- MoS2 (for Mo-S): bond length (lab-measured) 2.41 Å
- NaN3 (β, body-centred rhombohedral, within azide ion, for N-N): bond length (lab-measured) 1.17 Å
- Sn (α, for Sn-Sn): bond length (lab-measured) 2.8099 Å
- CsSn3F5.5Br1.5 (shortest bond at Sn1 site, for Sn-F): bond length (lab-measured) 2.05 Å
- Ca2P2O7(H2O)2 (P-1, bridging oxygen, for P-O): bond length (lab-measured) 1.623 Å
- CaSmAlO4 (K2NiF4 type, four short bonds of elongated octahedron, for Al-O, in the basal plane): bond length (lab-measured) 1.84 Å
- NaF (Fm-3m, villiaumite, six equal cation-anion distances, for Na-F): bond length (lab-measured) 2.307 Å
- SiO2 (for Si-O): bond length (lab-measured) 1.6 Å
- NaAlSi2O6 (C2/c, jadeite, mean, tetrahedral Si, for Si-O, 300 K): bond length (lab-measured) 1.62 Å
- BN (monolayer, 1H, for B-N): bond length (lab-measured) 1.44 Å
- Tl (for Tl-Tl): bond length (lab-measured) 3.408 Å
- Fe4Si2Zr (P42/mnm, for Fe-Si): bond length (lab-measured) 2.34 Å
- YPt2Al3 (Cmmm, for Y-Al): bond length (lab-measured) 3.29 Å
- Zn (P63/mmc, hcp, for Zn-Zn): bond length (lab-measured) 2.6595 Å
- Sc (P63/mmc, A3 (hcp), for Sc-Sc, 298 K): bond length (lab-measured) 3.254 Å
- Bi (shorter of two near-neighbour distances, 3+3 coordination, for Bi-Bi): bond length (lab-measured) 3.09 Å
- Sb2Se3 (3 short bonds, first Sb site, for Sb-Se): bond length (lab-measured) 2.674 Å
- Ho (cph, for Ho-Ho): bond length (lab-measured) 3.52 Å
- NaCl (for Na-Cl): bond length (lab-measured) 2.78 Å
- Mg(BH4)2(NH3)2(NH3BH3) (P4bm, tetragonal P4bm, for Mg-N): bond length (lab-measured) 2.14 Å
- La2NiO4 (I4/mmm, K2NiF4 type, four short bonds, for Ni-O): bond length (lab-measured) 1.94 Å
- Mo6Se8 (R-3, rhombohedral, shortest intracluster distance, within Mo3 triangle, for Mo-Mo): bond length (lab-measured) 2.684 Å
- BaSrFe4O8 (P-31m, trigonal, for Sr-O): bond length (lab-measured) 2.4993 Å
- KBrO4 (Pnma, barite type, for Br-O, 298 K): bond length (lab-measured) 1.61 Å